formula & method & formation enthalpy [kJ/mol] \\
\hline
P4O10 (298 K) & experiment & -3008 \\
ThTi2O6 (C2/m, brannerite) & experiment & -3095 \\
MoI2 & experiment & -105 \\
Nb2C (298 K) & experiment & -190 \\
V2C (298.15 K) & experiment & -138.1 \\
CaBr2 (orthorhombic) & experiment & -674 \\
Ti3O5 (298 K) & experiment & -2450 \\
SrH2 (298 K) & experiment & -182.4 \\
TiO2 (298 K) & experiment & -938.7 \\
PaBr4 (298 K) & experiment & -826 \\
ScCl3 & experiment & -900.8 \\
CsN3 (tetragonal) & experiment & -20 \\